BaLa2Ti4O12 (ceramic, microwave frequency) by measurement -> static permittivity 109
La0.6Y1.4O3 (film, hexagonal, approximate, annealed at 600 C, 298 K) by measurement -> static permittivity 26
BaTiO3 (a-domain crystal, approximate, up to GHz frequencies, along a) by measurement -> static permittivity 1500
Ca4Ta2O9 (ceramic, microwave frequency) by measurement -> static permittivity 22
HfO2 (P21/c, monoclinic baddeleyite, approximate value) by measurement -> static permittivity 15
Al2O3 (ceramic, typical alumina ceramic, specific gravity 3.7) by measurement -> static permittivity 10
ZnTe (F-43m, zincblende, 300 K) by measurement -> static permittivity 10.4
BaTiO3 (ceramic, at 1 MHz, 213 K) by measurement -> static permittivity 805
Ba0.4Na0.2NbO3 (orthorhombic mm2, constant strain, along a) by measurement -> static permittivity 222
Bi0.48Na0.44K0.04Ba0.04TiO3 (film, at 10 or 100 kHz) by measurement -> static permittivity 530
Ag3AsS3 (proustite, clamped, at 20 MHz, along c, 298 K) by measurement -> static permittivity 18
BaTiO3 (poled, 298 K) by measurement -> static permittivity 1900